Reported measurements

By experiment, one obtains for InN (direct, 300 K) a band gap of 0.7 eV. By experiment, one obtains for Si (film, radiation-damaged, on sapphire) a band gap of 1.1 eV. Measurements on ZnS (F-43m, zincblende, 298 K) yield a band gap of 3.56 eV. By experiment, one obtains for HfS2 a band gap of 1.9 eV. By experiment, one obtains for C (Fd-3m, diamond, indirect, 300 K) a band gap of 5.49 eV. By experiment, one obtains for SiC (F-43m, beta (3C), exciton energy gap, 4.2 K) a band gap of 2.39 eV. By experiment, one obtains for In0.20Ga0.80N (film, n-type, corrected for Fermi energy using interpolated electron mass, resonant Raman scattering, 298 K) a band gap of 2.4 eV. Measurements on Si (Fd-3m, diamond, 0 K) yield a band gap of 1.17 eV. Measurements on Ga0.40In0.60As0.85P0.15 (F-43m, zinc blende, direct, lattice-matched to InP) yield a band gap of 0.8 eV. Measurements on (Cs6Cl)2Cs5(Ga15Ge9Se48) yield a band gap of 2.91 eV. Measurements on GaAs0.55P0.45 (approximate, at direct-indirect crossover, 298 K) yield a band gap of 1.99 eV. By experiment, one obtains for Bi2Te3 (rhombohedral, optical absorption, 300 K) a band gap of 0.14 eV.